Experimental results

Cs0.25MoO3 (blue monoclinic bronze) | lab-measured | unit cell a = 19.198 Å, b = 5.519 Å, c = 12.213 Å
B (tP50) | lab-measured | unit cell a = 8.76 Å
CoSi | lab-measured | unit cell a = 4.433 Å
Dy3Ru4Ge13 (Pm-3n, Pr3Rh4Sn13 type) | lab-measured | unit cell a = 8.951 Å
Mn60Ga40 (polycrystal, δ) | lab-measured | unit cell a = 2.75 Å, c = 3.642 Å
C | lab-measured | unit cell a = 3.56 Å
Li6BeF4ZrF8 (tetragonal cell) | lab-measured | unit cell a = 6.57 Å, c = 18.62 Å
Co3(AsO4)2(H2O)8 (erythrite) | lab-measured | unit cell a = 10.11 Å, b = 13.43 Å, c = 4.76 Å
KMnF5 (powder, hexagonal) | lab-measured | unit cell a = 11.44 Å, c = 8.208 Å
Dy2Pd2O7 (Fd-3m, pyrochlore) | lab-measured | unit cell a = 10.155 Å
ZnMn2O4 (tetragonally distorted spinel) | lab-measured | unit cell c = 9.228 Å
Mn3O4 (I41/amd, hausmannite) | lab-measured | unit cell a = 5.765 Å, c = 9.442 Å